Band gap
- Y6Si2.5S14: 2.4 eV
- yttrium(III) oxide: 5.6 eV
- YBa₂Cu₃O₆: 1.7 eV
- Ir₂Y: 0 eV